Values from experiment

composition & method & exciton binding energy [meV] \\
\hline
Ga0.47In0.53As (film, undoped, low temperature) & experiment & 2.1 \\
GaN (P63mc, film, wurtzite, A and B excitons, from n=1 to n=2 splitting with hydrogenic model, film under biaxial compression, 1.7 K) & experiment & 26.4 \\
CuBr (F-43m, zincblende, Z1,2 exciton, gap minus n=1 energy, 4 K) & experiment & 108 \\
InSb (F-43m, zincblende, exciton Rydberg) & experiment & 0.5 \\